Measurements on NiO (approximate) yield a Néel temperature of 250 °C.
By experiment, one obtains for Fe2O3 (hematite, canted antiferromagnet, given as Curie point) a Néel temperature of 696 °C.
By experiment, one obtains for NiO (thermal expansion maximum) a Néel temperature of 250 °C.
Measurements on Tm yield a Néel temperature of -215 °C.
By experiment, one obtains for Fe2O3 (hematite, mineral sample, DTA peak, printed as Curie point) a Néel temperature of 675 °C.
Measurements on FeO (face centered cubic) yield a Néel temperature of -75.15 °C.
Measurements on Er (hcp) yield a Néel temperature of -188 °C.
By experiment, one obtains for Fe2O3 (printed as Curie temperature) a Néel temperature of 675 °C.
Measurements on MnGeN2 (approximate) yield a Néel temperature of 175 °C.
Measurements on Fe2O3 (haematite) yield a Néel temperature of 675 °C.
Measurements on FeS (P-62c, troilite) yield a Néel temperature of 320 °C.
By experiment, one obtains for FeBO3 (57Fe-enriched) a Néel temperature of 75.8 °C.
By experiment, one obtains for Fe2O3 (R-3c, hematite (α, corundum type), with weak parasitic ferromagnetism) a Néel temperature of 675 °C.
Measurements on FeS (troilite at room temperature, NiAs-type structure above 140 C) yield a Néel temperature of 327 °C.
Measurements on PbMn0.67W0.33O3 (monoclinic perovskite) yield a Néel temperature of -70 °C.
By experiment, one obtains for Er a Néel temperature of -188 °C.